Laboratory data

As measured, Co (Fm-3m, fcc, high-temperature allotrope) is found to have a unit cell of a = 3.54 Å.
As measured, Bi0.96Sm0.04Fe0.98Mn0.02O3 (film, Pnma, nominal composition, coexisting with R3c phase) is found to have a unit cell of a = 5.58 Å, b = 16.06 Å, c = 11.3 Å.
As measured, MoS2 (monolayer, hexagonal (semiconducting)) is found to have a unit cell of a = 3.2 Å.
RhGe1.5S1.5 (cubic) was studied experimentally, and its unit cell equals a = 8.289 Å.
SrS2O6(H2O)4 was studied experimentally, and its unit cell equals c = 19.28 Å.
NdNi0.6Ge1.4 (P6/mmm, AlB2 type) was studied experimentally, and its unit cell equals a = 4.157 Å, c = 4.145 Å.
As measured, Tl0.409Rb0.409Fe1.563Se2 (I4/m, powder, I4/m Fe-vacancy-ordered 245 phase, majority phase in phase-separated crystals, along a, 300 K) is found to have a unit cell of a = 8.707 Å.
AgZn (bcc-type, more or less ordered) was studied experimentally, and its unit cell equals a = 3.16 Å.